Task: give the experimental result for ZrO2 (film, effective, 40 um film on Si, includes interface resistance).
Answer: thermal conductivity 0.33 W/(m K)

Task: give the experimental result for Bi2S3 (Pnma, polycrystal, total, doped with 0.5 wt% SnI4, 323 K).
Answer: thermal conductivity 0.8 W/(m K)

Task: give the experimental result for Al2O3 (ceramic, density 3.8 g/cm3, 673 K).
Answer: thermal conductivity 13 W/(m K)

Task: give the experimental result for Al71Pd21Mn8 (quasicrystal, lattice part, Co-doped, 298 K).
Answer: thermal conductivity 1.3 W/(m K)

Q: What thermal conductivity has been measured for TiCoSb (F-43m, half-Heusler, undoped, 323 K)?
A: 25 W/(m K).

Q: What thermal conductivity has been measured for Gd3Sc2Ga3O12?
A: 6 W/(m K).

Task: give the experimental result for S (Fddd, α (orthorhombic S8), 300 K).
Answer: thermal conductivity 0.269 W/(m K)

Q: What thermal conductivity has been measured for Pb (polycrystal, 500 K)?
A: 32 W/(m K).